By experiment, one obtains for BaTiO3 (at 500 nm, r42) a Pockels coefficient of 1640 pm/V. By experiment, one obtains for CdTe (at 23350 nm, r41) a Pockels coefficient of 5.5 pm/V. By experiment, one obtains for CdS (at 1150 nm, hexagonal, point group 6mm, r51) a Pockels coefficient of 2 pm/V. Measurements on BaTiO3 (r33) yield a Pockels coefficient of 100 pm/V. By experiment, one obtains for LiTaO3 (at 633 nm, r33, unclamped) a Pockels coefficient of 33 pm/V. By experiment, one obtains for GaP (r41, clamped) a Pockels coefficient of -0.97 pm/V. By experiment, one obtains for KNbO3 (at 633 nm, orthorhombic, r51, at 1 kHz, 298 K) a Pockels coefficient of 105 pm/V. Measurements on LiNbO3 (at 632.8 nm, r22, unclamped, 373 K) yield a Pockels coefficient of 6.8 pm/V. Measurements on KH2PO4 (at 633 nm, r41 = r52, clamped, modulation 1 MHz to 1 THz) yield a Pockels coefficient of 8.6 pm/V. Measurements on InP (largest coefficient) yield a Pockels coefficient of 1.4 pm/V. Measurements on LiNbO3 (at 633 nm, r33, clamped and unclamped equal, absolute value, congruent, doped 1.5 mol% ZrO2) yield a Pockels coefficient of 29 pm/V. Measurements on ZnO (r13, clamped) yield a Pockels coefficient of -1.4 pm/V. Measurements on LiNbO3 (at 633 nm, r13, clamped and unclamped equal, absolute value, congruent, 2 mol% ZrO2) yield a Pockels coefficient of 6.4 pm/V. By experiment, one obtains for Sr0.46Ba0.54Nb2O6 (r13, unclamped) a Pockels coefficient of 35 pm/V. Measurements on LiNbO3 (at 632.8 nm, r42, clamped, 298 K) yield a Pockels coefficient of 28 pm/V. By experiment, one obtains for KH2PO4 (at 556 nm, paraelectric, r63, unclamped, 298 K) a Pockels coefficient of 10 pm/V. By experiment, one obtains for Ba2NaNb5O15 (at 633 nm, orthorhombic mm2, r13, unclamped (low frequency)) a Pockels coefficient of 15 pm/V.